{"formula": "UPt3 (hexagonal, small-moment antiferromagnetic order, approximate, for U)", "source": "measured", "ordered moment [μB]": 0.02}
{"formula": "TbAu2Si2 (for Tb)", "source": "measured", "ordered moment [μB]": 8.7}
{"formula": "Fe2TiO4 (for Fe, 4.2 K)", "source": "measured", "ordered moment [μB]": 4.2}
{"formula": "La0.9Ba0.1Mn0.9Ti0.1O3 (Pnma, orthorhombic perovskite, antiferromagnetic component only, for Mn, 4.2 K)", "source": "measured", "ordered moment [μB]": 2.9}
{"formula": "Cr0.3Pt0.7 (Pm-3m, Cu3Au type, Cr moment assumed equal on Cr and Pt sites, for Cr, 298 K)", "source": "measured", "ordered moment [μB]": 2.6}
{"formula": "LiCrS2 (powder, for Cr)", "source": "measured", "ordered moment [μB]": 2.3}
{"formula": "CeRu2Al10 (YbFe2Al10 type, approximate value, below 27 K, for Ce, along c)", "source": "measured", "ordered moment [μB]": 0.3}
{"formula": "DyMn2Ge2 (for Mn)", "source": "measured", "ordered moment [μB]": 1.9}
{"formula": "U3As4 (I-43d, Th3P4 type, for U)", "source": "measured", "ordered moment [μB]": 1.7}
{"formula": "NiO (Fm-3m, rock salt, approximate, for Ni)", "source": "measured", "ordered moment [μB]": 1.8}
{"formula": "CeIn3 (cubic, for Ce)", "source": "measured", "ordered moment [μB]": 0.65}
{"formula": "Th2Fe17N2.4 (6c site, for Fe, 85 K)", "source": "measured", "ordered moment [μB]": 3.3}
{"formula": "CeTe (Fm-3m, NaCl structure, for Ce)", "source": "measured", "ordered moment [μB]": 0.2}
{"formula": "MnPt3 (Pm-3m, Cu3Au type, for Mn, 77 K)", "source": "measured", "ordered moment [μB]": 3.6}
{"formula": "YFe2 (cubic, from net magnetization and neutron Y moment, for Fe)", "source": "measured", "ordered moment [μB]": 1.8}
{"formula": "Y2Fe14B (Fe_2 site, lowest of six Fe sites, for Fe, 4.2 K)", "source": "measured", "ordered moment [μB]": 1.9}